Experimental results

EuFe4P12 (Im-3, filled skutterudite) by measurement -> magnetic order ferromagnetic